Values from experiment

- Pb5Fe2(VO4)2O4 (heyite): monoclinic angle β (experimental) 112 °
- ZnSO4(H2O) (gunningite): monoclinic angle β (experimental) 116 °
- Zn4(PO4)2(OH)2(H2O)3 (spencerite): monoclinic angle β (experimental) 117 °
- KLaSiS4 (monoclinic): monoclinic angle β (experimental) 107 °
- Ca2Y2Al4(SiO4)4O2(OH)2 (pilawite-(Y), natural mineral): monoclinic angle β (experimental) 91 °
- Na2Fe2Al(PO4)3 (wyllieite, natural mineral with minor Mn, Mg, Ca): monoclinic angle β (experimental) 115 °
- PbCrO4 (crocoite, monazite type): monoclinic angle β (experimental) 102 °
- Ca10Si6O21Cl2: monoclinic angle β (experimental) 112 °
- Ni3(AsO4)2 (monoclinic): monoclinic angle β (experimental) 93 °
- NaCrF4 (monoclinic, 298 K): monoclinic angle β (experimental) 102 °
- Pb5(AsO4)3Cl (mimetite, monoclinic): monoclinic angle β (experimental) 120 °
- NbS3 (monoclinic, high-pressure form, prepared at 2 GPa and 700 C): monoclinic angle β (experimental) 110 °
- NaVO3 (monoclinic cell): monoclinic angle β (experimental) 108 °
- Cs4(UO2)7(WO5)3O3 (monoclinic): monoclinic angle β (experimental) 116 °
- (UO2)(SeO4)(H2O)4: monoclinic angle β (experimental) 120 °
- Nd2NiO4 (monoclinic): monoclinic angle β (experimental) 92 °
- (PbS)1.18(TiS2)2 (monoclinic misfit layer, TiS2 sublattice): monoclinic angle β (experimental) 94 °
- Ag7.3Al7.2Si28.8O72(H2O)18 (heulandite): monoclinic angle β (experimental) 116 °
- TbBr3 (monoclinic): monoclinic angle β (experimental) 110 °
- Na3H(PO3)4: monoclinic angle β (experimental) 90 °
- Ga2O3 (β): monoclinic angle β (experimental) 104 °
- K4P4O12Te(OH)6(H2O)2: monoclinic angle β (experimental) 99 °
- NaLiYb2F8: monoclinic angle β (experimental) 90 °
- Ca5Si2O7(CO3)2 (tilleyite): monoclinic angle β (experimental) 106 °
- K3Ga3Ge6.17Sn0.83Se20 (monoclinic): monoclinic angle β (experimental) 91 °
- Gd2Cl3 (Gd2Cl3 type): monoclinic angle β (experimental) 118 °
- FeTeO3(OH)(H2O) (sonoraite): monoclinic angle β (experimental) 108 °
- Zr(HPO4)2(H2O): monoclinic angle β (experimental) 102 °
- Fe3(PO4)2(OH)2 (barbosalite): monoclinic angle β (experimental) 119 °
- AlBeSiO4(OH) (euclase, 298 K): monoclinic angle β (experimental) 100 °
- CaLiAl2BeAlSi2O10(OH)2 (bityite): monoclinic angle β (experimental) 95 °
- LiKNa2Fe2Ti2(Si4O12)2 (neptunite): monoclinic angle β (experimental) 115 °